Measured properties

compound	heat of adsorption (measured) [kcal/mol]
Ir ((110) face, for CO)	37